Laboratory data

Sc (P63/mmc, α (hcp, Mg type), to γ, tP4) | measured | transition pressure 19 GPa
RuO2 (P42/mnm, rutile, to CaF2 type, coordination 6 to 8) | measured | transition pressure 18 GPa
Ho2O3 (Ia-3, C-type, to B-type monoclinic, on compression) | measured | transition pressure 8.8 GPa
RbI (Fm-3m, B1 (NaCl-type), to B2 (CsCl-type)) | measured | transition pressure 0.4 GPa
B (β, to γ, equilibrium, 2300 K) | measured | transition pressure 10 GPa
ThAs (Fm-3m, NaCl type, to CsCl type (coordination 6 to 8)) | measured | transition pressure 18 GPa
Fe2O3 (R-3c, hematite, approximate onset, to orthorhombic Rh2O3-II-type or perovskite structure) | measured | transition pressure 50 GPa
CdGeAs2 (chalcopyrite, 298 K) | measured | transition pressure 5.9 GPa